Laboratory data

## Zn0.995Ga0.005O (wet-milled sample, 300 K)
Measured results
thermal conductivity: 26.9 W/(m K)

## Sb (film, thin film)
Measured results
thermal conductivity: 13 W/(m K)

## BN (ceramic, hexagonal)
Measured results
thermal conductivity: 60 W/(m K)

## Si (Fd-3m, 1000 K)
Measured results
thermal conductivity: 30.6 W/(m K)

## Mg (P63/mmc, hcp, 100 K)
Measured results
thermal conductivity: 169 W/(m K)

## YAlO3 (along a, 101 K)
Measured results
thermal conductivity: 64.9 W/(m K)

## Ni0.831Cu0.169 (composition read as wt%, 293 K)
Measured results
thermal conductivity: 26 W/(m K)

## AgCl (approximate)
Measured results
thermal conductivity: 1.09 W/(m K)

## Pb (273 to 373 K)
Measured results
thermal conductivity: 34.8 W/(m K)

## NaAlSi3O8 (albite, average over directions)
Measured results
thermal conductivity: 2.37 W/(m K)

## H2O (P63/mmc, ice Ih, 153.15 K)
Measured results
thermal conductivity: 4.2 W/(m K)

## MnSi1.73 (293 K)
Measured results
thermal conductivity: 4 W/(m K)

## Ge (undoped, 298 K)
Measured results
thermal conductivity: 64 W/(m K)

## P (white (P4), 300 K)
Measured results
thermal conductivity: 0.235 W/(m K)

## UO2 (fcc, 293 K)
Measured results
thermal conductivity: 8.4 W/(m K)

## ZrN
Measured results
thermal conductivity: 20.9 W/(m K)

## Ga2O3 (β, Cr-doped, along [100], 298 K)
Measured results
thermal conductivity: 16.2 W/(m K)

## SiC (ceramic, α, sintered with 0.4 wt% B and 0.5 wt% C, 1.9% porosity, 293 K)
Measured results
thermal conductivity: 110 W/(m K)

## Si (373 K)
Measured results
thermal conductivity: 110 W/(m K)

## Cu0.776Mn0.224 (332 K)
Measured results
thermal conductivity: 17.2 W/(m K)

## Be (polycrystal, 80 K)
Measured results
thermal conductivity: 1600 W/(m K)

## ThO2 (listed density 9110 kg/m3, 1000 K)
Measured results
thermal conductivity: 3.68 W/(m K)

## MgAl2O4 (Fd-3m, spinel, 1073 K)
Measured results
thermal conductivity: 6.6 W/(m K)

## MgO (ceramic, 1073 K)
Measured results
thermal conductivity: 8.4 W/(m K)

## Mo (typical value, 298 K)
Measured results
thermal conductivity: 142.26 W/(m K)

## V (bcc, 373 K)
Measured results
thermal conductivity: 31 W/(m K)

## Os (polycrystal, 1000 K)
Measured results
thermal conductivity: 87 W/(m K)

## ThO2 (cubic, 1273 K)
Measured results
thermal conductivity: 2.55 W/(m K)

## Pt
Measured results
thermal conductivity: 71.54 W/(m K)

## CeB6 (ceramic, lattice part, total minus Wiedemann-Franz electronic part, hot-pressed, 298 K)
Measured results
thermal conductivity: 11.3 W/(m K)

## YLiF4 (along c, 300 K)
Measured results
thermal conductivity: 5.2 W/(m K)

## Si3N4 (ceramic, sintered, 298 K)
Measured results
thermal conductivity: 33 W/(m K)